Laboratory data

Measurements on Mg1.4Fe0.6SiO4 (Pnma, olivine, 298 K) yield a transverse speed of sound of 4.47 km/s.